Laboratory data

KAl3Si3O10(OH)2 (muscovite, disordered, 298.15 K) | measured | formation enthalpy -5974.8 kJ/mol
TiB2 | measured | formation enthalpy -298.9 kJ/mol
Al2O3 (γ, 298 K) | measured | formation enthalpy -1653.5 kJ/mol
Ga2O3 (298 K) | measured | formation enthalpy -1089.8 kJ/mol
B3O3F3 (298.15 K) | measured | formation enthalpy -2454 kJ/mol
AgO (298 K) | measured | formation enthalpy -12.1 kJ/mol
CrF4 | measured | formation enthalpy -1248 kJ/mol
BeCl2 (298 K) | measured | formation enthalpy -470 kJ/mol
H3AsO4 (298 K) | measured | formation enthalpy -906.3 kJ/mol
AuCl (orthorhombic, 298.15 K) | measured | formation enthalpy -35 kJ/mol
TaC (298 K) | measured | formation enthalpy -142 kJ/mol
Ta2Si (298 K) | measured | formation enthalpy -125.5 kJ/mol
CsOH (298 K) | measured | formation enthalpy -404.7 kJ/mol
Fe3O4 (298 K) | measured | formation enthalpy -1115 kJ/mol
NaClO3 (298 K) | measured | formation enthalpy -366 kJ/mol
CaSO4 (anhydrous, 298 K) | measured | formation enthalpy -1432.7 kJ/mol
PbSeO3 (298 K) | measured | formation enthalpy -532.08 kJ/mol
SrBr2(H2O)6 (298 K) | measured | formation enthalpy -2531.3 kJ/mol
ZnSe (α, 298.15 K) | measured | formation enthalpy -177.6 kJ/mol
P2O5 (298 K) | measured | formation enthalpy -1506 kJ/mol
C (Fd-3m, diamond, 298 K) | measured | formation enthalpy 1.987 kJ/mol
AlN (298 K) | measured | formation enthalpy -318.6 kJ/mol
Ag2S (298.15 K) | measured | formation enthalpy -31.8 kJ/mol
Mn2SiO4 (tephroite, 298 K) | measured | formation enthalpy -1728 kJ/mol
Na2CO3 (298 K) | measured | formation enthalpy -1130 kJ/mol
FeBr2 | measured | formation enthalpy -249.78 kJ/mol
Co0.72Se (recalculated from high-temperature measurements, 298.15 K) | measured | formation enthalpy -53.8 kJ/mol
MgO (298.15 K) | measured | formation enthalpy -606.7 kJ/mol
Mg2Al4Si3O10(OH)8 (sudoite, 298 K) | measured | formation enthalpy -8634 kJ/mol
KBH4 (298.15 K) | measured | formation enthalpy -226.9 kJ/mol
UO2TeO3 (schmitterite, 298.15 K) | measured | formation enthalpy -1605.4 kJ/mol
SbOCl (monoclinic) | measured | formation enthalpy -374 kJ/mol